The accepted value for the band gap of Pb₂As₂S₅ is 1.64 eV. The band gap in Ce₄Si₃S₁₂ amounts to about 2.38 eV.